Re2Sc is a metal (Eg = 0 eV). The band gap of Mo3Re is 0 eV, as it is metallic. ReSi2 is characterized by a band gap of around 0.13 eV. ReSi is a metal (Eg = 0 eV). Re24Ti5 is a metal, with no band gap. ReSi1.75 has a band gap of 0.15 eV.